Laboratory data

Measurements on Sr0.7Ca0.2La0.1CuO2 (polycrystal, infinite-layer, Ca content approximate (x about 0.2)) yield a unit cell of a = 3.92 Å. Measurements on NaTaO3 (orthorhombic) yield a unit cell of a = 5.51 Å, b = 7.75 Å, c = 5.49 Å. Measurements on LaS2 (cubic) yield a unit cell of a = 8.2 Å. Measurements on EuOF (R-3m, rhombohedral, hexagonal axes) yield a unit cell of a = 3.88 Å, c = 19.34 Å. Measurements on Ba2.67La0.33Sn0.67Sb2.33Se8 (orthorhombic) yield a unit cell of a = 12.63 Å, b = 4.63 Å, c = 29.63 Å. Measurements on NbC0.85 (δ (fcc carbide)) yield a unit cell of a = 4.46 Å. Measurements on BaCdGeS4 (orthorhombic, a and b axes interchanged setting) yield a unit cell of a = 21.69 Å, b = 21.25 Å, c = 12.78 Å. By experiment, one obtains for In4(P2S6)3 (rhombohedral, high-temperature, hexagonal setting) a unit cell of a = 6.1 Å, c = 19.54 Å. By experiment, one obtains for GdH3 (hexagonal, metal-sublattice pseudo-cell, H/M 2.9-3.0) a unit cell of a = 3.73 Å. By experiment, one obtains for ZrN (cF8) a unit cell of a = 4.56 Å. By experiment, one obtains for SeO2 (selenolite, 299 K) a unit cell of a = 8.35 Å, c = 5.08 Å. By experiment, one obtains for Na2Ti6O13 a unit cell of a = 15.1 Å, b = 3.74 Å, c = 9.1 Å. Measurements on Mn2O3 (ζ, triclinic, non-standard F-1 setting, metastable high-pressure phase) yield a unit cell of a = 14.7 Å, b = 14.65 Å, c = 14.67 Å. Measurements on NiTe (P63/mmc, NiAs type) yield a unit cell of a = 3.97 Å, c = 5.36 Å. Measurements on Al75Mo11Ni14 (orthorhombic) yield a unit cell of a = 10.05 Å, b = 15.29 Å, c = 8.52 Å. By experiment, one obtains for LiTaO3 (hexagonal) a unit cell of a = 5.15 Å, c = 13.77 Å.